[lab-measured] CuInSe2 (I-42d, chalcopyrite): unit cell = a = 5.8 Å, c = 11.5 Å